composition	standard entropy (experimental) [J/(mol K)]
Co(NO3)2(H2O)6 (monoclinic)	474
NbC (298 K)	36.401
ZrSiO4 (I41/amd, zircon, 298 K)	84.03
NbO2 (298 K)	54.5